Reported measurements

PbS by measurement -> melting point 1387 K
NiS by measurement -> melting point 1253 K
TaN by measurement -> melting point 3228 K
GaSb by measurement -> melting point 973 K
Al2O3 (hexagonal) by measurement -> melting point 2326 K
SiCl4 by measurement -> melting point 205 K
SiO2 (β-cristobalite) by measurement -> melting point 1986 K
Al2O3 (ruby, ruby, 0.05 wt% Cr) by measurement -> melting point 2313 K
AlSb by measurement -> melting point 1338 K
NaI (Fm-3m, NaCl type) by measurement -> melting point 933 K
H2 (solid, normal hydrogen, triple point at 7.2 kPa) by measurement -> melting point 13.957 K
Al2O3 (IPTS-68 scale) by measurement -> melting point 2327 K
ClF5 (S I plastic cubic) by measurement -> melting point 181 K
Sb (trigonal) by measurement -> melting point 904 K
HgTe (congruent, under its own vapour pressure) by measurement -> melting point 943 K
Gd (β (bcc)) by measurement -> melting point 1585 K
MgO by measurement -> melting point 3100 K
CdCl2 (layer structure) by measurement -> melting point 841 K
Ni2Si by measurement -> melting point 1580 K
As2Se3 by measurement -> melting point 648 K
Ta2O5 by measurement -> melting point 2123 K
TlNO3 by measurement -> melting point 482 K
Ne (solid, approximate value) by measurement -> melting point 24.5 K
Ca(NO3)2(H2O)4 (congruent) by measurement -> melting point 315 K
NaCN (I) by measurement -> melting point 835 K
Cr2O3 by measurement -> melting point 2707 K
NH4NO3 (solid) by measurement -> melting point 442.7 K
Al6Si2O13 (mullite) by measurement -> melting point 2120 K
Rh (Fm-3m, fcc) by measurement -> melting point 2230 K
NbSi2 (hexagonal) by measurement -> melting point 2272 K
Zn3P2 (P42/nmc, tetragonal) by measurement -> melting point 1466 K
B4C by measurement -> melting point 2725 K